Values from experiment

As measured, CdS (at 589 nm, greenockite) is found to have a reflectance of 17 %.